{"formula": "Ni0.780Cr0.220", "source": "experimental", "density [g/cm³]": 8.5}